Experimental results

Experiments find that V (298 K) has a standard entropy of 28.9 J/(mol K). Experiments find that Fe2O3 (R-3c, hematite, 298 K) has a standard entropy of 87 J/(mol K). Experiment gives Ir (298 K) a standard entropy of 35.5 J/(mol K). Experiment gives Se (gray, 298 K) a standard entropy of 42.4 J/(mol K). Experiments find that ThN (Fm-3m, NaCl type) has a standard entropy of 56.1 J/(mol K). Experiment gives TlBr (cubic, 298 K) a standard entropy of 122.6 J/(mol K). Experiments find that ScO(OH) (298 K) has a standard entropy of 59.4 J/(mol K). Experiments find that Se (monoclinic, from thermodynamic cycle, 298.15 K) has a standard entropy of 44.97 J/(mol K). Experiments find that Ca2SiO4 (298 K) has a standard entropy of 120.5 J/(mol K). Experiment gives CrSi2 (hexagonal, 298 K) a standard entropy of 58.6 J/(mol K). Experiment gives Cr (298 K) a standard entropy of 24 J/(mol K). Experiments find that Li2SiO3 (298 K) has a standard entropy of 79.8 J/(mol K). Experiment gives C (standard reference state of carbon, 298 K) a standard entropy of 5.74 J/(mol K). Experiments find that CaCO3 (calcite, 298 K) has a standard entropy of 92.5 J/(mol K). Experiment gives CaCl2 (298 K) a standard entropy of 108.4 J/(mol K). Experiments find that AgSbSe2 (298 K) has a standard entropy of 177.2 J/(mol K).